Values from experiment

By experiment, one obtains for Mg (P63/mmc, hcp, enthalpy of atomization, 298 K) a cohesive energy of 35.1 kcal/mol. By experiment, one obtains for Sn (grey tin) a cohesive energy of 72.4 kcal/mol. Measurements on Pr (dhcp, heat of sublimation at 25 C, 298 K) yield a cohesive energy of 85.286 kcal/mol. Measurements on In (heat of sublimation to free atoms, 298 K) yield a cohesive energy of 58 kcal/mol. Measurements on Li (standard enthalpy of atomization at 298 K, 298 K) yield a cohesive energy of 37.07 kcal/mol. By experiment, one obtains for Pt (enthalpy of atomization at 298.15 K, 298 K) a cohesive energy of 135.2 kcal/mol. By experiment, one obtains for Ce (enthalpy of sublimation) a cohesive energy of 96.2 kcal/mol. Measurements on U (enthalpy of atomization at 298 K, 298 K) yield a cohesive energy of 126 kcal/mol. By experiment, one obtains for Cs (heat of sublimation, 298 K) a cohesive energy of 19.1 kcal/mol. Measurements on Ge yield a cohesive energy of 80 kcal/mol. By experiment, one obtains for Re a cohesive energy of 184 kcal/mol. Measurements on Ho (enthalpy of sublimation at 298 K, 298 K) yield a cohesive energy of 71.9 kcal/mol. Measurements on Be (P63/mmc, A3, heat of sublimation at 298 K, 298 K) yield a cohesive energy of 77.5 kcal/mol. Measurements on Pt (enthalpy of sublimation) yield a cohesive energy of 125 kcal/mol. Measurements on Rb (standard enthalpy of formation of gaseous atoms) yield a cohesive energy of 19.6 kcal/mol. By experiment, one obtains for Li2O (0 K) a cohesive energy of 275.99 kcal/mol.